Task: give the experimental result for GaN (along c, 703 K).
Answer: linear thermal expansion coefficient 6.1 10⁻⁶/K

Task: give the experimental result for Cd.
Answer: linear thermal expansion coefficient 31 10⁻⁶/K